formula & method & bulk modulus [GPa] \\
\hline
MgO (isothermal, isotropic average from single-crystal moduli, 200 K) & experiment & 163.5 \\